Values from experiment

| formula | exciton binding energy [eV], measured |
|---|---|
| ZrS3 (ZrSe3 type, direct exciton, E parallel to b, along b) | 0.08 |
| Ge (direct-gap exciton, 77 K) | 0.0017 |
| NaCl (298 K) | 0.8 |
| ZnS (F-43m, zincblende, A exciton, low temperature) | 0.04 |
| ZnSiP2 (I-42d, E perpendicular to c, 124 K) | 0.022 |
| NaBr (Frenkel exciton, gap minus lowest exciton energy) | 0.4 |